Measured properties

compound	extinction coefficient (experimental)
Cd (at 633 nm, along c)	3.47
Ni (at 193.7 nm)	1.46
Ge2Sb2Te5 (Fm-3m, film, at 650 nm, rock salt)	4.3
C (amorphous, film, at 632 nm, diamond-like carbon, KrF laser-sputtered from graphite, 32% sp2)	0.14
Tb (at 488 nm)	1.88
KCl (at 61.08 nm)	0.411
PbSe (at 3875 nm)	0.173
PbTe (film, at 2500 nm, indicative, varies with preparation)	0.22
V (at 633 nm)	2.9511
NaCl (at 25000 nm)	0.0035
FeSi2 (film, at 1549.8 nm, β, orthorhombic, epitaxial on Si)	0.015
Sb2S3 (at 633 nm, crystalline state)	0.276